Laboratory data

According to lab measurements, Na2Ti6O13 has a monoclinic angle β of 99.49 °.